In the laboratory, Ni (at 8270 nm) shows a reflectance of 98 %.

In the laboratory, GaAs (at 10600 nm, mainly polished surfaces, 298 K) shows a reflectance of 28 %.

In the laboratory, Fe2O3 (R-3c, hematite) shows a reflectance of 28 %.

According to lab measurements, Cu2O (at 590 nm, mean reflectance) has a reflectance of 22 %.

According to lab measurements, Zn (at 1500 nm) has a reflectance of 88 %.

In the laboratory, Au (film, at 5000 nm, evaporated film) shows a reflectance of 98 %.

According to lab measurements, Ag3SbS3 (at 589 nm, pyrargyrite, in the basal plane) has a reflectance of 28 %.

According to lab measurements, PbTe3Cl2 (at 400 nm, radhakrishnaite, R1, lower of the two polarised values) has a reflectance of 24 %.

In the laboratory, CuAuTe4 (at 580 nm, kostovite, R1, lower-reflectance polarisation) shows a reflectance of 52 %.

According to lab measurements, Cu (film, at 1000 nm, evaporated) has a reflectance of 98 %.

According to lab measurements, TiO2 (at 589 nm, rutile, maximum over orientations, anisotropic) has a reflectance of 24 %.

According to lab measurements, Mo (at 248 nm, mainly polished surfaces, 298 K) has a reflectance of 63 %.

According to lab measurements, Pd3Pb2 (at 640 nm, plumbopalladinite, R1, natural mineral) has a reflectance of 58 %.

According to lab measurements, Si (at 206.6 nm, derived from measured dielectric function) has a reflectance of 68 %.

According to lab measurements, Cu (at 10000 nm, 25 deg incidence, bright metal surface, 298 K) has a reflectance of 98 %.

In the laboratory, W (at 450 nm, polished, near-normal 15 deg incidence, 298 K) shows a reflectance of 46 %.